## Si (973 K)
Measured results
thermal conductivity: 32 W/(m K)

## Sc (200 K)
Measured results
thermal conductivity: 15 W/(m K)

## Ge (n-type, 40 ohm cm, 293 K)
Measured results
thermal conductivity: 58.58 W/(m K)

## NaCl (83 K)
Measured results
thermal conductivity: 38 W/(m K)

## Be (1200 K)
Measured results
thermal conductivity: 78.9 W/(m K)

## PbTe (bulk, approximate, 300 K)
Measured results
thermal conductivity: 2.4 W/(m K)

## MgAl2O4 (spinel, natural, 298 K)
Measured results
thermal conductivity: 9.5 W/(m K)

## Al2O3 (ceramic, 99.9% alumina, translucent, 3.99 g/cm3, 1073 K)
Measured results
thermal conductivity: 6.28 W/(m K)

## UO2 (ceramic, 0% porosity, 1073 K)
Measured results
thermal conductivity: 3.8 W/(m K)

## NaNO3 (along c, 293 K)
Measured results
thermal conductivity: 2.14 W/(m K)

## Pb (99.9% pure, 293 K)
Measured results
thermal conductivity: 33 W/(m K)

## SiC (highest value, 298 K)
Measured results
thermal conductivity: 490 W/(m K)

## La2S3 (293 K)
Measured results
thermal conductivity: 2.3 W/(m K)

## Rh (Fm-3m, fcc)
Measured results
thermal conductivity: 148 W/(m K)

## C (graphite, along c, 100 K)
Measured results
thermal conductivity: 16.8 W/(m K)

## CaSO4 (polycrystal, anhydrite, natural aggregate, density 2.93 g/cm3, mean of 3, 293 K)
Measured results
thermal conductivity: 5.73 W/(m K)

## BN (P63/mmc, film, hexagonal (h-BN), two layers thick, in the basal plane, 298 K)
Measured results
thermal conductivity: 646 W/(m K)

## Bi2S3 (polycrystal, 4.8e+19 carriers per cm³, lattice part, doped with 1.5 mol% PbBr2, contains nanoprecipitates, 298 K)
Measured results
thermal conductivity: 0.735 W/(m K)

## Na (294.35 K)
Measured results
thermal conductivity: 133 W/(m K)

## Te (along c)
Measured results
thermal conductivity: 3.4 W/(m K)

## Zr (589 K)
Measured results
thermal conductivity: 18.7 W/(m K)

## Ag (77 K)
Measured results
thermal conductivity: 481 W/(m K)

## Ta (173 K)
Measured results
thermal conductivity: 57.96 W/(m K)

## SiC (ceramic, dense, 1273 K)
Measured results
thermal conductivity: 21 W/(m K)